Values from experiment

## SiC (slow mechanism, for Be)
Measured results
diffusion prefactor D0: 32 cm²/s

## Au (polycrystal, for Ni, 1153 to 1213 K)
Measured results
diffusion prefactor D0: 0.3 cm²/s

## Mg (for Ag, along c, 752 to 913 K)
Measured results
diffusion prefactor D0: 3.62 cm²/s

## TiB2 (for B)
Measured results
diffusion prefactor D0: 0.0006807 cm²/s

## Ag (for In, 886 to 1209 K)
Measured results
diffusion prefactor D0: 0.41 cm²/s

## Zr (polycrystal, β, low-temperature term of two-exponential fit, for Mo, 1173 to 1908 K)
Measured results
diffusion prefactor D0: 1.99e-06 cm²/s

## Cu (for Ga, 1153 to 1351 K)
Measured results
diffusion prefactor D0: 0.52 cm²/s

## Ti (P63/mmc, hcp, for C)
Measured results
diffusion prefactor D0: 2.24 cm²/s

## Nb (bcc, below -50 C, small H concentration, for H)
Measured results
diffusion prefactor D0: 9e-05 cm²/s

## HgTe (for Ag, 523 to 623 K)
Measured results
diffusion prefactor D0: 0.0006 cm²/s

## Ta (bcc, dilute limit, lowest of three temperature ranges, for H)
Measured results
diffusion prefactor D0: 2.8e-06 cm²/s

## Fe (austenite (γ, fcc), for Ti)
Measured results
diffusion prefactor D0: 0.15 cm²/s